Values from experiment

| composition | unit cell, lab-measured |
|---|---|
| RhBiS (P213, pyrite-type derivative, 298 K) | a = 6.14 Å |